Reported measurements

Q: What Debye temperature has been measured for NaBr?
A: 225 K.

Task: give the experimental result for Rh (approximate value).
Answer: Debye temperature 370 K

Task: give the experimental result for CaF2 (Fm-3m, fluorite, Debye fit to specific heat over the temperature range, calorimetric, 17 to 328 K).
Answer: Debye temperature 474 K

Task: give the experimental result for Cs (low-temperature limit, calorimetric).
Answer: Debye temperature 40 K

Q: What Debye temperature has been measured for CaF2 (Fm-3m, fluorspar, Debye-function fit to heat capacity data, calorimetric)?
A: 474 K.

Q: What Debye temperature has been measured for Ta (bcc, derived from measured phonon spectrum, 296 K)?
A: 226 K.

Q: What Debye temperature has been measured for AgI?
A: 134 K.

Task: give the experimental result for Er0.8Pr0.2Ba2Cu3O6.9 (ceramic, 123, elastic, 80 K).
Answer: Debye temperature 428 K

Q: What Debye temperature has been measured for V (Im-3m, bcc, calorimetric)?
A: 380 K.

Q: What Debye temperature has been measured for NbC0.91 (Fm-3m, B1 (NaCl type), calorimetric)?
A: 555 K.

Q: What Debye temperature has been measured for Na (from low-temperature heat capacity, calorimetric)?
A: 158 K.

Task: give the experimental result for Ti0.8619Cr0.1381 (β (bcc), from measured elastic constants by VRH averaging, elastic).
Answer: Debye temperature 345 K

Task: give the experimental result for Ti4AlN2.9 (413 MAX phase, diffraction).
Answer: Debye temperature 700 K

Q: What Debye temperature has been measured for Se (for T near half the Debye temperature, calorimetric)?
A: 150 K.

Task: give the experimental result for Rb.
Answer: Debye temperature 60 K

Q: What Debye temperature has been measured for TiN (Fm-3m, rock-salt (B1))?
A: 636 K.

Q: What Debye temperature has been measured for Fe?
A: 462 K.

Q: What Debye temperature has been measured for Y (limit T to 0 K, calorimetric)?
A: 248 K.

Task: give the experimental result for Ta (representative value).
Answer: Debye temperature 245 K

Task: give the experimental result for Sn (I41/amd, white, low-temperature limit).
Answer: Debye temperature 200 K

Q: What Debye temperature has been measured for Ni (calorimetric)?
A: 370 K.

Task: give the experimental result for LiNbO3 (R3c, niobium-rich crystal, calorimetric, 4 to 10 K).
Answer: Debye temperature 583 K

Task: give the experimental result for KCl.
Answer: Debye temperature 233 K

Task: give the experimental result for Mg0.6Fe1.4SiO4 (γ (spinel), mean from high-temperature heat capacity, 350-700 K, calorimetric, 350 to 700 K).
Answer: Debye temperature 821 K